Measured properties

- H2Be2Ca3(PO4)4(H2O)4 (at 589 nm, greatest principal value): refractive index (experimental) 1.586
- Ca(NO3)2(H2O)4 (at 589 nm, monoclinic, middle principal value, 298 K): refractive index (experimental) 1.498
- CaCuAlSi2O6(OH)3 (C2/m, at 589 nm, papagoite, least principal value): refractive index (experimental) 1.607
- GaN (F-43m, at 100000 nm, zincblende): refractive index (experimental) 3
- TiO2 (P42/mnm, at 589 nm, rutile, synthetic, in the basal plane): refractive index (experimental) 2.62
- BeMg3Al8O16 (P63mc, at 589 nm, taaffeite, in the basal plane): refractive index (experimental) 1.723
- NH4Pr(SeO4)2 (at 589 nm, middle principal value): refractive index (experimental) 1.695
- Al2O3 (at 700 nm, ruby, ruby, about 0.05 wt% Cr2O3, in the basal plane): refractive index (experimental) 1.763
- K2MnF5 (at 589 nm, middle principal value): refractive index (experimental) 1.436
- Ca4B10O19(H2O)7 (at 589 nm, priceite, natural, Furnace Creek, middle principal value): refractive index (experimental) 1.59
- CaTiSiO5 (C2/c, at 589 nm, sphene (titanite), least principal value): refractive index (experimental) 1.9
- Fe2Al4Si2O10(OH)4 (C2/c, at 589 nm, chloritoid, least principal value): refractive index (experimental) 1.725
- Gd2(MoO4)3 (at 532.1 nm, middle principal value): refractive index (experimental) 1.8549
- Er3Al5O12 (Ia-3d, at 589 nm, garnet): refractive index (experimental) 1.857
- CsBr (extrapolated to infinite wavelength, coordination number 8): refractive index (experimental) 1.669
- Al2O3 (R-3c, at 589 nm, corundum, synthetic crystal, least principal value): refractive index (experimental) 1.762
- C (Fd-3m, diamond, long-wavelength electronic limit n_inf, extrapolated): refractive index (experimental) 2.38
- Na2B4O5(OH)4(H2O)8 (at 589 nm, borax, single listed value for anisotropic crystal): refractive index (experimental) 1.47
- Be3Al2Si6O18 (at 589 nm, beryl, natural emerald, Cr/V-bearing, along c): refractive index (experimental) 1.573
- MgSO3(H2O)6 (R3, at 589 nm, in the basal plane): refractive index (experimental) 1.511
- Rb2Mn(SO4)2(H2O)6 (at 535 nm, greatest principal value, 298 K): refractive index (experimental) 1.4933
- TiO2 (P42/mnm, at 671 nm, rutile, along c): refractive index (experimental) 2.8415
- Na3AlF6 (film, usable 200-10000 nm): refractive index (experimental) 1.35
- CaCO3 (R-3c, at 589 nm, calcite, least principal value): refractive index (experimental) 1.49